Experimental results

When NH4H2AsO4 (tetragonal, r63) is measured, the Pockels coefficient is 9.2 pm/V.

Researchers measured KH2PO4 (r63, clamped) and found that its Pockels coefficient is 8.8 pm/V.

When KH2AsO4 (r63, unclamped, 298 K) is measured, the Pockels coefficient is 11 pm/V.

Researchers measured LiNbO3 (at 632.8 nm, r13, unclamped, congruent, 3 mol% Ti doped) and found that its Pockels coefficient is 10.7 pm/V.

When CdSe (at 3390 nm, hexagonal 6mm, r13) is measured, the Pockels coefficient is 1.8 pm/V.

When Bi4(GeO4)3 (r41, unclamped, at 0.45-0.62 um) is measured, the Pockels coefficient is 1.03 pm/V.

When LiNbO3 (at 632.8 nm, 3m, r13, clamped, congruent Li/Nb=0.972) is measured, the Pockels coefficient is 9.1 pm/V.

When AgGaS2 (at 633 nm, tetragonal (-42m), r63) is measured, the Pockels coefficient is 3 pm/V.

When LiNbO3 (at 633 nm, r22, unclamped, static field, single domain) is measured, the Pockels coefficient is 6.4 pm/V.

When K3Li2Nb5O15 (at 633 nm, r33, unclamped) is measured, the Pockels coefficient is 78 pm/V.

Researchers measured Sn2P2S6 (at 633 nm, monoclinic, r131, clamped, uncertainty 8, 298 K) and found that its Pockels coefficient is 11 pm/V.

When BaTiO3 (tetragonal, r33, unclamped, KF-flux grown) is measured, the Pockels coefficient is 80 pm/V.

Researchers measured LiTaO3 (at 633 nm, 3m, r13, clamped (high frequency)) and found that its Pockels coefficient is 7 pm/V.

When LiNbO3 (at 633 nm, r22 (r222), unclamped, 2% ZrO2-doped, 298 K) is measured, the Pockels coefficient is 5 pm/V.

Researchers measured LiNbO3 (at 633 nm, trigonal 3m, r51, unclamped (low frequency)) and found that its Pockels coefficient is 32 pm/V.

When LiNbO3 (at 633 nm, r22 (r222), unclamped, congruent undoped, 298 K) is measured, the Pockels coefficient is 6.4 pm/V.

When LiNbO3 (at 600 nm, r33) is measured, the Pockels coefficient is 31 pm/V.

Researchers measured LiNbO3 (at 630 nm, r33) and found that its Pockels coefficient is 28.8 pm/V.

When LiNbO3 (component not stated; the one relevant to Pockels cells) is measured, the Pockels coefficient is 30.8 pm/V.

When Sr0.5Ba0.5Nb2O6 (at 633 nm, effective rc = r33-(n1/n3)^3 r13, at 15 MHz) is measured, the Pockels coefficient is 96 pm/V.

Researchers measured KH2PO4 (at 633 nm, r41, 298 K) and found that its Pockels coefficient is 8 pm/V.

When BaTiO3 (at 546 nm, tetragonal, rc, unclamped) is measured, the Pockels coefficient is 108 pm/V.

When BaB2O4 (beta, r22 (r_yyy), clamped) is measured, the Pockels coefficient is 2.1 pm/V.

Researchers measured GaP (at 633 nm, cubic -43m, r41) and found that its Pockels coefficient is -0.97 pm/V.

When InP (r41) is measured, the Pockels coefficient is -1.45 pm/V.

Researchers measured CsTiOAsO4 (at 633 nm, r23) and found that its Pockels coefficient is 18.5 pm/V.

When ZnS (r41, cubic (point group -43m)) is measured, the Pockels coefficient is 2 pm/V.

When Li2B4O7 (at 633 nm, tetragonal, r13, unclamped) is measured, the Pockels coefficient is 3.74 pm/V.

When Sr0.5Ba0.5Nb2O6 (linear coefficient) is measured, the Pockels coefficient is 210 pm/V.

Researchers measured K0.475Na0.475Li0.05Nb0.95Bi0.05O3 (ceramic, perovskite, effective linear coefficient r_c, poled ceramic) and found that its Pockels coefficient is 145 pm/V.

When NaClO3 (at 589 nm, cubic 23, r41, unclamped) is measured, the Pockels coefficient is 0.4 pm/V.

Researchers measured Sr0.75Ba0.25Nb2O6 (at 630 nm, effective coefficient rc, not a single component) and found that its Pockels coefficient is 1090 pm/V.